Laboratory data

[lab-measured] GaAs (F-43m, zincblende, 293 K): linear thermal expansion coefficient = 5.74 10⁻⁶/K
[lab-measured] BeO (mean over range, 273 to 1273 K): linear thermal expansion coefficient = 9 10⁻⁶/K
[lab-measured] Sc2(WO4)3 (film, orthorhombic, average linear, pulsed laser deposited film, 298 to 873 K): linear thermal expansion coefficient = -3 10⁻⁶/K
[lab-measured] TiSi2 (orthorhombic): linear thermal expansion coefficient = 10.4 10⁻⁶/K
[lab-measured] Tm (P63/mmc, hcp, in the basal plane, 297 K): linear thermal expansion coefficient = 8.8 10⁻⁶/K
[lab-measured] Pu (293 K): linear thermal expansion coefficient = 54.99 10⁻⁶/K
[lab-measured] YVO4 (I41/amd, approximate literature average, along c): linear thermal expansion coefficient = 10 10⁻⁶/K
[lab-measured] Cu (293 to 373 K): linear thermal expansion coefficient = 16.92 10⁻⁶/K